- Ca(UO2)2(AsO4)2(H2O)8 (at 589 nm, uranospinite, natural, biaxial 2V 62 deg, water content variable, middle principal value): refractive index (lab-measured) 1.6
- K2Pt(NO2)2Br4 (isomer with NO2 trans to NO2, least principal value): refractive index (lab-measured) 1.8
- Pr(BrO3)3(H2O)9 (at 589 nm, greatest principal value): refractive index (lab-measured) 1.6
- KAlSiO4 (amorphous, at 589 nm): refractive index (lab-measured) 1.5
- Na2Al2Si3O10(H2O)2 (at 589 nm, natrolite, least principal value): refractive index (lab-measured) 1.5
- SiO2 (at 2000 nm, quartz): refractive index (lab-measured) 1.5
- Si (film, at 632.8 nm, approximate; polycrystalline film, annealed at 1050 C): refractive index (lab-measured) 4
- Ca6Si2O7(OH)6 (at 589 nm, tricalcium silicate hydrate, least principal value): refractive index (lab-measured) 1.6